Experimental results

- AgGaS2 (at 10600 nm, tetragonal, d36, relative to GaAs): second-harmonic coefficient (measured) 15.1 pm/V
- LiIO3 (at 1064.2 nm, d14, relative to quartz d11): second-harmonic coefficient (measured) 0.35 pm/V
- LiNbO3 (at 1064 nm, d31, congruent melting composition): second-harmonic coefficient (measured) -4.8 pm/V
- KTiOAsO4 (d24): second-harmonic coefficient (measured) 3.2 pm/V
- Li2SO4(H2O) (at 1064.2 nm, d22): second-harmonic coefficient (measured) 0.46 pm/V
- KNbO3 (at 1064 nm, d31, relative to quartz d11): second-harmonic coefficient (measured) 11.9 pm/V
- KNbO3 (at 1313 nm, d33, absolute measurement): second-harmonic coefficient (measured) 16.1 pm/V
- NH4H2PO4 (d123 (d14), visible region): second-harmonic coefficient (measured) 0.59 pm/V
- BaTiO3 (tetragonal, d33): second-harmonic coefficient (measured) -5.4 pm/V
- K2La(NO3)5(H2O)2 (at 1064 nm, orthorhombic, d32): second-harmonic coefficient (measured) 1.1 pm/V
- La2CaB10O19 (d14, relative to KDP d36 = 0.39 pm/V): second-harmonic coefficient (measured) 0.64 pm/V
- PbTiO3 (at 1064 nm, d15, 4mm phase): second-harmonic coefficient (measured) 33.3 pm/V
- La2CaB10O19 (d23, relative to KDP d36 = 0.39 pm/V): second-harmonic coefficient (measured) 0.437 pm/V
- Ag3AsS3 (d22): second-harmonic coefficient (measured) 13.4 pm/V
- GdCa4O(BO3)3 (at 1064.2 nm, d12): second-harmonic coefficient (measured) 0.27 pm/V
- LiNbO3 (R3c, d31, congruent composition): second-harmonic coefficient (measured) -4.35 pm/V
- ZnGeP2 (I-42d, chalcopyrite, d14, relative to GaAs d14 = 90 pm/V): second-harmonic coefficient (measured) 74.8 pm/V
- RbTiOAsO4 (d33): second-harmonic coefficient (measured) 15.8 pm/V
- (NH4)2SO4 (d31, point group mm2 phase): second-harmonic coefficient (measured) 0.27 pm/V
- KH2AsO4 (d36): second-harmonic coefficient (measured) 0.41 pm/V
- AgGaSe2 (d36): second-harmonic coefficient (measured) 33 pm/V
- LiNbO3 (d31): second-harmonic coefficient (measured) -4.35 pm/V
- ZnSe (F-43m, at 1058 nm, zincblende, d36, relative to CdS d33): second-harmonic coefficient (measured) 26.6 pm/V